Measured properties

| compound | unit cell, experimental |
|---|---|
| Ba2Ge2Se5 (orthorhombic) | a = 12.594 Å, b = 9.174 Å, c = 9.16 Å |
| Hg3Se2Br2 (orthorhombic) | a = 17.701 Å |
| Al2O3 (hexagonal) | a = 4.75 Å, c = 12.99 Å |
| Ag0.94La3GeSe7 (hexagonal) | a = 10.806 Å, c = 6.111 Å |
| Cu2CdGeTe4 (tetragonal) | a = 6.14 Å |
| Pb2As2S5 (dufrenoysite) | a = 8.41 Å, b = 25.85 Å, c = 7.88 Å |
| PbSe2O5 (monoclinic) | a = 4.515 Å, b = 9.503 Å, c = 11.618 Å |
| LuS (Fm-3m, NaCl type) | a = 5.35 Å |
| Sn4.22Pb1.78Bi2Se9 (orthorhombic) | a = 4.21 Å, b = 13.945 Å, c = 32.174 Å |
| Co2Nb (Fd-3m, MgCu2 type) | a = 6.777 Å |
| (NH4)2Ga2Ge2Se8 | a = 7.462 Å, b = 12.302 Å, c = 17.633 Å |
| NdN (Fm-3m, NaCl type) | a = 5.14 Å |
| CaYb2S4 (MnY2S4 type) | a = 12.69 Å, b = 13.01 Å, c = 3.83 Å |
| Zr0.85Y0.15O1.925 (Fm-3m) | a = 5.132 Å |
| Rb2O | a = 6.754 Å |
| Cu0.84Al0.16 | a = 3.649 Å |
| Cu2(OH)3Cl (atacamite) | a = 6.03 Å, b = 6.865 Å, c = 9.12 Å |
| PrFe11Ti (I4/mmm, ThMn12 type) | a = 8.6 Å, c = 4.79 Å |
| LiVO2 (Fd-3m, high-pressure form, cubic) | a = 8.227 Å |
| LiI (cF8) | a = 6 Å |
| Na3Ce(PO4)2 (orthorhombic) | a = 14.07 Å, b = 16.04 Å, c = 18.61 Å |
| KAlSi2O6 (powder, leucite, tetragonal low-temperature form, 298 K) | a = 13.08 Å, c = 13.75 Å |
| Ti2Ni (Fd-3m, powder, E9_3) | a = 11.32 Å |
| Ta2O5 (β-orthorhombic (low-temperature)) | a = 6.18 Å |